Measured properties

Experiment gives Hg0.71Cd0.29Te (shallow acceptor level, for Hg vacancy) a defect level above the valence band of 15 meV. Experiments find that ZnSe (shallow acceptor, for N) has a defect level above the valence band of 111 meV. Experiment gives CuInSe2 (acceptor, Cu-rich and In-rich material, for Se vacancy) a defect level above the valence band of 130 meV. Experiment gives InSb (acceptor, for Mn, 4.2 to 77 K) a defect level above the valence band of 9.5 meV. Experiment gives InSb (acceptor, for Co, 4.2 to 200 K) a defect level above the valence band of 8 meV. Experiments find that ZnSe (acceptor, from donor-acceptor pair luminescence, for N) has a defect level above the valence band of 111 meV. Experiments find that MoS2 (acceptor, attributed to MoSxO3-x clusters, approximate, for O) has a defect level above the valence band of 214 meV. Experiment gives ZnSe (shallow acceptor, approximate, for P) a defect level above the valence band of 90 meV. Experiment gives Ge (acceptor, substitutional, for Cu) a defect level above the valence band of 44 meV. Experiment gives ZnSe (film, shallow acceptor, corrected to unstrained, extrapolated to 0 K, for P) a defect level above the valence band of 88.4 meV. Experiment gives InN (acceptor, approximate value, for Mg) a defect level above the valence band of 60 meV. Experiment gives GaAs (shallow acceptor, for Si, 5 K) a defect level above the valence band of 35.2 meV. Experiment gives GaAs (hole trap (A-level), n-type host, tentative antisite assignment, for Ga antisite on As site) a defect level above the valence band of 400 meV. Experiment gives CdTe (acceptor on Te site, 1s3/2 ground state, for P) a defect level above the valence band of 68.2 meV. Experiment gives GaN (film, shallow acceptor, for Mg) a defect level above the valence band of 245 meV. Experiments find that Al0.28Ga0.72As (film, 2.5e+16 carriers per cm³, acceptor, approximate, for Be, 5 K) has a defect level above the valence band of 35 meV.